When FePd (P4/mmm, CuAu type, atomically ordered, 298 K) is measured, the saturation moment per atom is 1.5 μB.

Researchers measured Co0.65Ni0.35 (fcc, 298 K) and found that its saturation moment per atom is 1.342 μB.